Task: give the experimental result for Cr (Im-3m, bcc, listed as atomic diameter, for Cr-Cr).
Answer: bond length 2.498 Å

Q: What bond length has been measured for YTe (Fm-3m, NaCl type (B1), for Y-Te)?
A: 3.048 Å.

Q: What bond length has been measured for MnSe (mean metal-anion distance, for Mn-Se)?
A: 2.724 Å.

Q: What bond length has been measured for ThSi2 (α, for Th-Si)?
A: 3.15 Å.

Task: give the experimental result for KSrBP2O8 (I-42d, shorter P-O bond, terminal O(1), for P-O, 298 K).
Answer: bond length 1.478 Å

Task: give the experimental result for CdS (P63mc, wurtzite, three basal bonds, for Cd-S).
Answer: bond length 2.526 Å

Task: give the experimental result for SnS (α, shortest bond at three-coordinate Sn(II), for Sn-S).
Answer: bond length 2.62 Å

Task: give the experimental result for La1.5Ca0.5Co0.97Cr0.03O4 (Amm2, powder, average in-plane Co(2)-O, Co2+ site, nominal composition, excess oxygen, for Co-O, 10 K).
Answer: bond length 1.94 Å